Experimental results

compound & method & refractive index \\
\hline
MgO (mean index) & experiment & 1.7 \\
Sb2S3 (Pnma, at 589 nm, D5_8 type, least principal value) & experiment & 3.4 \\
Mg5Al(OH)8Si3AlO10 (at 589 nm, clinochlore, greatest principal value) & experiment & 1.6 \\
Ba0.54Sr0.46Nb2O6 (at 532.1 nm, along c) & experiment & 2.3 \\
LiAlSi2O6(H2O) (at 589 nm, bikitaite, middle principal value) & experiment & 1.5 \\
SiO2 (at 116686 nm, quartz, in the basal plane) & experiment & 2.1 \\
CdS (average over directions) & experiment & 2.5 \\
Li4SiO4 (P21/m, at 589 nm, least principal value) & experiment & 1.6 \\
Pb (at 4000 nm) & experiment & 6.6 \\
CaAl2Si6O16(H2O)5 (at 589 nm, goosecreekite) & experiment & 1.5 \\
MgF2 (at 590 nm, tetragonal, in the basal plane) & experiment & 1.4 \\
NaNO2 (at 588.9 nm, greatest principal value) & experiment & 1.7 \\
Cd(OH)2 (at 589 nm, along c) & experiment & 1.7 \\
(NH4)2HPO4 & experiment & 1.5 \\
PbTe (Fm-3m, at 1000 nm, B1) & experiment & 3.8 \\
CoSO4(H2O)7 (at 589 nm, bieberite, least principal value) & experiment & 1.5 \\
SiO2 (amorphous, at 2300 nm, fused silica) & experiment & 1.4 \\
InP (at 1000 nm, 77 K) & experiment & 3.3 \\
LaF3 (at 500 nm) & experiment & 1.6 \\
Al2.25Si0.75O4.875 (Pbam, at 589 nm, mullite (3:2), least principal value) & experiment & 1.6 \\
CsTb(SO4)2(H2O)4 (P21/c, at 435 nm, greatest principal value) & experiment & 1.6 \\
NaCl (at 300 nm) & experiment & 1.6 \\
Nd2GeO5 (at 589 nm, greatest principal value) & experiment & 1.9 \\
NH4Cl (solid, visible light) & experiment & 1.6 \\
MgF2 (at 9000 nm, Irtran 1 material) & experiment & 1.2 \\
Al2O3 (at 1529 nm, in the basal plane, 293 K) & experiment & 1.7 \\
Na10Th2(SO4)9(H2O)5 (middle principal value) & experiment & 1.5 \\
Ca2(UO2)3(PO4)2(OH)4(H2O)4 (at 589 nm, phurcalite, greatest principal value) & experiment & 1.7 \\
MnSiO3 (at 589 nm, rhodonite, synthetic, sample contains 3-8% tephroite and SiO2, middle principal value) & experiment & 1.7 \\
Ba(ClO3)2(H2O) (C2/c, at 589 nm, monoclinic, greatest principal value) & experiment & 1.6 \\
Na2HAsO4(H2O)7 & experiment & 1.5 \\
SiO2 (amorphous, at 546.1 nm, fused silica, relative to air) & experiment & 1.5 \\